Researchers measured La and found that its density is 6.17 g/cm³.
Researchers measured Sn (grey tin (alpha), cubic) and found that its density is 5.77 g/cm³.
Researchers measured Mg0.82Fe0.18Al2(PO4)2(OH)2 (lazulite, natural mineral, Mg:Fe from its analysis) and found that its density is 3.122 g/cm³.
Researchers measured SiO2 (amorphous, fused silica, Corning 7940 fused silica) and found that its density is 2.2 g/cm³.
When ZnMnFe3(OH)2(PO4)3(H2O)9 (Pbcm, schoonerite) is measured, the density is 2.9 g/cm³.
Researchers measured MnS (alabandite) and found that its density is 3.99 g/cm³.
When C (graphite, X-ray density) is measured, the density is 2.26 g/cm³.
When PaCl5 (C2/c, monoclinic) is measured, the density is 3.81 g/cm³.
When ZnS (F-43m, zincblende) is measured, the density is 4.06 g/cm³.
When CaMgSi2O6 (diopside, approximate value) is measured, the density is 3.3 g/cm³.
Researchers measured Ca3(AlO2)6(SiO2)18(H2O)16 (C2/m, epistilbite) and found that its density is 2.21 g/cm³.
Researchers measured Na2Ca3(SO4)2B5O8Cl(OH)2 (heidornite) and found that its density is 2.75 g/cm³.
Researchers measured Al2S3 and found that its density is 2.37 g/cm³.
Researchers measured Y4Al(SiO4)2(OH)2F5 (P1, kuliokite-(Y), calculated from cell) and found that its density is 4.26 g/cm³.
Researchers measured SiO2 (amorphous, transparent silica glass) and found that its density is 2.203 g/cm³.
When PbSO4 (α, orthorhombic, 293 K) is measured, the density is 6.35 g/cm³.
When Fe (pure, electrolytic, 288 K) is measured, the density is 7.86 g/cm³.
When Na2SO4 (thenardite, printed as specific gravity) is measured, the density is 2.6 g/cm³.
Researchers measured MgF2 (298 K) and found that its density is 3.127 g/cm³.
When Ni (commercial purity, Nickel 200, 298 K) is measured, the density is 8.89 g/cm³.
When U2N3 (α, body-centered cubic, theoretical density) is measured, the density is 11.24 g/cm³.
Researchers measured Sn (body-centred tetragonal) and found that its density is 7.31 g/cm³.
When CsBa2SnS4Cl (α, monoclinic, calculated from X-ray cell) is measured, the density is 4.182 g/cm³.
When KSr2Br5 (Eu-doped) is measured, the density is 3.98 g/cm³.
Researchers measured Mn3Al2Si3O12 (Ia-3d, spessartine (garnet), printed as specific gravity) and found that its density is 4.19 g/cm³.
Researchers measured CuPb(TeO3)2(H2O) (choloalite, measured specific gravity) and found that its density is 6.4 g/cm³.
When ZnIn2Te4 (chalcopyrite type) is measured, the density is 5.825 g/cm³.
Researchers measured Te (metallic, 293 K) and found that its density is 6.25 g/cm³.
Researchers measured TiB2 (particles or whiskers) and found that its density is 4.5 g/cm³.
When AlN (theoretical (fully dense)) is measured, the density is 3.25 g/cm³.
Researchers measured Mn (293 K) and found that its density is 7.48 g/cm³.
Researchers measured Al5FeSi (β) and found that its density is 3.45 g/cm³.